Reported measurements

Task: give the experimental result for Cu (Fm-3m, polycrystal, fcc).
Answer: work function 4.65 eV

Q: What work function has been measured for Ga?
A: 4.36 eV.